## CaCl2 (298 K)
Experimental results
formation enthalpy: -786 kJ/mol

## CuS (P63/mmc, covellite, 298 K)
Experimental results
formation enthalpy: -53 kJ/mol

## CsH (Fm-3m, NaCl type, 298 K)
Experimental results
formation enthalpy: -50 kJ/mol

## Ni2Si
Experimental results
formation enthalpy: -139 kJ/mol

## MnCl2(H2O) (298 K)
Experimental results
formation enthalpy: -790 kJ/mol

## SnO (P4/nmm, tetragonal, 298.15 K)
Experimental results
formation enthalpy: -287 kJ/mol

## LiF (298 K)
Experimental results
formation enthalpy: -594 kJ/mol

## CuCl2(H2O)2 (orthorhombic)
Experimental results
formation enthalpy: -819 kJ/mol